{"formula": "Al2O3 (R-3c, corundum)", "source": "experimental", "Vickers hardness [GPa]": 18}
{"formula": "Si3N4 (ceramic, α and β mixture, HIP with sintering aids, 1 kg load, 15 s, 1273 K)", "source": "experimental", "Vickers hardness [GPa]": 13}
{"formula": "Ni2AlHf (Fm-3m, L2_1 Heusler, approximate value, 298 K)", "source": "experimental", "Vickers hardness [GPa]": 8}
{"formula": "VB2 (P6/mmm, C32, 50 g load)", "source": "experimental", "Vickers hardness [GPa]": 20}
{"formula": "Al3Ti (Meyer hardness, 1.08 HV, load about 2 N)", "source": "experimental", "Vickers hardness [GPa]": 5.3}